Experimental results

compound, source, Young's modulus [GPa]
Ti (polycrystal), measured, 128
"AlN (ceramic, sintered)", measured, 308
Be2C (1103 K), measured, 241
"Pt (commercially pure, 298 K)", measured, 171
"BeO (ceramic, 298 K)", measured, 390
"SiO2 (amorphous, silica fibre)", measured, 72
"Si (Fd-3m, diamond cubic, isotropic average)", measured, 166
"TiO2 (purity 99.6%, sample density 4.01 g/cm3, 296 K)", measured, 259
"Al (Fm-3m, fcc)", measured, 66
"Mo (bulk material, 298 K)", measured, 338
Ba, measured, 12
"MgAl2O4 (Fd-3m, ceramic, spinel, grain size 1.5 um, 298 K)", measured, 258
"Si (derived from measured stiffness coefficients, along [110])", measured, 168
"Fe (α, along [100])", measured, 128
As2Se3 (amorphous), measured, 17
TiC (cubic), measured, 400
"SiC (ceramic, pressureless sintered, density 3.15 g/cm3)", measured, 410
Fe80B20 (amorphous), measured, 166
"Si2N2O (ceramic, extrapolated to zero porosity, MgO additive)", measured, 230
"Al2O3 (ceramic, porosity 0-5%, 294 K)", measured, 365
MgO (along [100]), measured, 247
"AlN (whisker, along whisker axis)", measured, 335
"K (quasi-isotropic, 298 K)", measured, 2.2
"Y2O3 (polycrystal, cubic)", measured, 164